Measured properties

- ZrO2 (ceramic, stabilised): thermal conductivity (experimental) 2 W/(m K)
- Si0.5Ge0.5 (298 K): thermal conductivity (experimental) 6 W/(m K)
- Pb (commercially pure, 293 K): thermal conductivity (experimental) 34.6 W/(m K)
- Pb3Bi2S6 (lillianite, 800 K): thermal conductivity (experimental) 1 W/(m K)